Values from experiment

Measurements on GaTe (monoclinic, in the basal plane) yield an electronic permittivity of 6.97.
Measurements on InSb (cubic) yield an electronic permittivity of 15.6.
By experiment, one obtains for PbS (298 K) an electronic permittivity of 17.9.
By experiment, one obtains for AlSb an electronic permittivity of 9.9.
Measurements on Sb2Se3 (orthorhombic, along c) yield an electronic permittivity of 15.1.
Measurements on SnTe (cubic, 298 K) yield an electronic permittivity of 46.3.
Measurements on NaI yield an electronic permittivity of 2.96.
Measurements on InAs (low-frequency limit of interband (electronic) response) yield an electronic permittivity of 11.8.
By experiment, one obtains for Na0.76Ca0.24Al1.24Si2.76O8 (plagioclase, optical frequencies, natural mineral) an electronic permittivity of 2.39.
Measurements on HgS (F-43m, β, cubic) yield an electronic permittivity of 11.3.
By experiment, one obtains for NaBr (squared refractive index extrapolated from visible to infinite wavelength) an electronic permittivity of 2.6.
By experiment, one obtains for Hg0.8Cd0.2Te (77 K) an electronic permittivity of 12.5.
Measurements on AgGaS2 (along c) yield an electronic permittivity of 5.5.
Measurements on AlSb yield an electronic permittivity of 9.88.
Measurements on SiC (α-II (hexagonal)) yield an electronic permittivity of 6.7.
Measurements on Tb2O3 (cubic C-type) yield an electronic permittivity of 4.5.
By experiment, one obtains for InAs (F-43m, zincblende, 300 K) an electronic permittivity of 12.3.
By experiment, one obtains for InP (F-43m, zincblende) an electronic permittivity of 9.55.
By experiment, one obtains for PbSe (77 K) an electronic permittivity of 27.
By experiment, one obtains for KAlSi2O6 (leucite, at optical frequencies, in the basal plane) an electronic permittivity of 2.27.
By experiment, one obtains for HgSe an electronic permittivity of 12.2.
By experiment, one obtains for KBr (square of refractive index) an electronic permittivity of 2.3.
Measurements on MnO yield an electronic permittivity of 4.95.
Measurements on LaB6 (bound-electron part extrapolated to zero frequency, free-electron term subtracted) yield an electronic permittivity of 4.6.